CuCrO2 (R-3m, delafossite, 120° spin structure) | experimental | magnetic order antiferromagnetic
La0.7Sr0.3CoO3 | experimental | magnetic order ferromagnetic
La0.7Ba0.3MnO3 | experimental | magnetic order ferromagnetic
MnS (β, zinc blende) | experimental | magnetic order antiferromagnetic